| formula | melting point [°C], lab-measured |
|---|---|
| FeTiO3 | 1365 |
| HgNbCl6 (incongruent) | 230 |
| Nd2O2S (approximate) | 1990 |
| PbWO4 (β) | 1123 |
| (Fe0.6Ni0.4)3(V0.96Ti0.04) (L1_2 order lost above 680 C) | 1400 |
| NaNbO3 (orthorhombic perovskite) | 1422 |
| SF6 (under pressure, sublimes at 1 atm) | -50.2 |
| Ni3GeTe2 (hexagonal, incongruent) | 879 |
| LuB4 (tetragonal) | 2600 |
| Al2O3 (α) | 2043 |
| PuI3 (approximate) | 777 |
| Si2Cl6 | -1 |
| CsICl2 | 238 |
| Pb2CrO5 (congruent) | 918 |
| PbZrO3 | 1570 |
| VN (fcc) | 2360 |